GaN (P63mc, wurtzite) | experimental | piezoelectric coefficient d31 -1.6 pC/N
AlN | experimental | piezoelectric coefficient d31 -1.9 pC/N
KB5O8(H2O)4 (orthorhombic) | experimental | piezoelectric coefficient d31 -0.35 pC/N
PbTi0.48Zr0.52O3 (ceramic, poled) | experimental | piezoelectric coefficient d31 -94 pC/N
BaTiO3 (ceramic) | experimental | piezoelectric coefficient d31 -150 pC/N
Pb0.99Sr0.01Zr0.53Ti0.47O3 (ceramic, poled) | experimental | piezoelectric coefficient d31 -75 pC/N
PbZr0.52Ti0.48O3 (ceramic, sintered in air, poled at 4 MV/m) | experimental | piezoelectric coefficient d31 -44 pC/N
CdSe (hexagonal, 298 K) | experimental | piezoelectric coefficient d31 -3.92 pC/N